When W (Im-3m, (001) face, bcc, along [110]) is measured, the Knoop hardness is 337 kgf/mm².
When TlBr (500 g load, along [100]) is measured, the Knoop hardness is 11.9 kgf/mm².
Researchers measured Ti ((10-10) face, α, 100 g load, long axis of indenter parallel to c, crystal B) and found that its Knoop hardness is 31.5 kgf/mm².
Researchers measured SiB6 (100 g load) and found that its Knoop hardness is 1910 kgf/mm².
When Be2C is measured, the Knoop hardness is 2410 kgf/mm².
Researchers measured SiO2 (quartz, natural abrasive) and found that its Knoop hardness is 820 kgf/mm².
When KBr (5 g load, grown from aqueous solution at 1 g, 298 K) is measured, the Knoop hardness is 12.5 kgf/mm².
When MnS ((011) face, α, along = long axis of indent, along [112], 293 K) is measured, the Knoop hardness is 140 kgf/mm².
When Pb (film, electrodeposited, 50 um thick, 25 g load) is measured, the Knoop hardness is 4 kgf/mm².
When InAs (F-43m, zinc-blende) is measured, the Knoop hardness is 380 kgf/mm².
When AgCl is measured, the Knoop hardness is 9.5 kgf/mm².
Researchers measured AgCl (200 g load) and found that its Knoop hardness is 10 kgf/mm².
Researchers measured KCl (along [100]) and found that its Knoop hardness is 9.3 kgf/mm².
When ZnS (CVD) is measured, the Knoop hardness is 250 kgf/mm².
Researchers measured NdB6 (cubic) and found that its Knoop hardness is 2600 kgf/mm².
Researchers measured Mo (soft-annealed, before irradiation) and found that its Knoop hardness is 158 kgf/mm².